Values from experiment

When Ca5(PO4)3F (apatite, single value for birefringent gem) is measured, the refractive index is 1.64. When AlO(OH) (at 589 nm, boehmite, anisotropic crystal) is measured, the refractive index is 1.65. Researchers measured Zn2(AsO4)(OH)(H2O) (P21/c, at 589 nm, legrandite, least principal value) and found that its refractive index is 1.702. Researchers measured MgF2 (film, average over 0.12-5 um) and found that its refractive index is 1.35. Researchers measured NH4H2PO4 (at 623.4 nm, tetragonal, along c, 298 K) and found that its refractive index is 1.4775. Researchers measured H3BO3 (P-1, at 589 nm, sassolite, least principal value) and found that its refractive index is 1.337. Researchers measured InP (at 12390 nm) and found that its refractive index is 3.012. Researchers measured MgB4O5(OH)4(H2O)7 (P-1, at 589 nm, hungchaoite, greatest principal value) and found that its refractive index is 1.49. Researchers measured MgAl2O4 (at 1030 nm) and found that its refractive index is 1.704. Researchers measured ZnAl2O4 (at 589 nm, gahnite, natural mineral) and found that its refractive index is 1.82. When NaMg2Al(Al2Si2O10)(OH)2 (at 589 nm, preiswerkite) is measured, the refractive index is 1.614. Researchers measured Sc2O3 (film, at 550 nm, e-beam evaporated) and found that its refractive index is 1.86. When Rb2SeO4 (at 671 nm, orthorhombic, least principal value) is measured, the refractive index is 1.5482. When Al2O3 (P-4m2, at 589 nm, δ (deltalumite), in the basal plane) is measured, the refractive index is 1.654. When C (Fd-3m, diamond, visible light, rounded value) is measured, the refractive index is 2.4. Researchers measured NaBSi3O8 (P-1, at 589 nm, reedmergnerite, least principal value) and found that its refractive index is 1.554. When CaV2O6(H2O)2 (at 589 nm, metarossite, least principal value) is measured, the refractive index is 1.84. When Ca3B4O9(H2O)9 (at 589 nm, olshanskyite, biaxial crystal) is measured, the refractive index is 1.568. When SiO2 (at 589 nm, cristobalite) is measured, the refractive index is 1.487. Researchers measured FeSO4(OH)(H2O)2 (Pnma, at 589 nm, parabutlerite, middle principal value) and found that its refractive index is 1.663. When Na4P2O7(H2O)10 (at 589 nm, middle principal value, 298 K) is measured, the refractive index is 1.453. When Sr(PO3)2 (amorphous, at 546 nm, metaphosphate glass) is measured, the refractive index is 1.5614. When Ca7(PO4)2(SiO4)2 (at 589 nm, nagelschmidtite, greatest principal value) is measured, the refractive index is 1.65. When ZnS (at 4000 nm) is measured, the refractive index is 2.252.